Experimental results

Researchers measured Fe3O4 (magnetite, A site, for Fe, 300 K) and found that its hyperfine field is 491 kOe.
When NiFe0.5Cr1.5O4 (powder, spinel, tetrahedral A site, approximate average of a field distribution, for Ni, 4.2 K) is measured, the hyperfine field is 630 kOe.
When Co (bulk, at dilute 57Fe probe atoms in Co, for Fe, 4.2 K) is measured, the hyperfine field is 330 kOe.
When Co2NbSn (Co site, low temperature, for Co) is measured, the hyperfine field is 34.6 kOe.
Researchers measured La0.8Sr0.2CoO3 (dilute Fe probe on Co site, magnetically ordered state, same value for x = 0.2-0.5, for Fe) and found that its hyperfine field is 320 kOe.
When USb (at U nucleus, for U) is measured, the hyperfine field is 4500 kOe.
When GdFe3 (R-3m, PuNi3 type, h1 site, for Fe, 4.2 K) is measured, the hyperfine field is 259 kOe.
When Fe3O4 (film, magnetite, lower-field sextet, laser-treated steel surface B1, for Fe, 298 K) is measured, the hyperfine field is 460 kOe.
When Cd0.5Ni0.5Fe2O4 (Fd-3m, ceramic, spinel, octahedral B site, for Fe, 79 K) is measured, the hyperfine field is 501 kOe.
When (Pd0.5Ag0.5)0.99Fe0.01 (average of fitted field distribution, for Fe, 1.6 K) is measured, the hyperfine field is 270 kOe.
Researchers measured K2FeF5 (saturation value, zero applied field, for Fe, 0 K) and found that its hyperfine field is 410 kOe.
When Mn0.95Fe0.05TiNdO5 (4h site, for Fe) is measured, the hyperfine field is 399 kOe.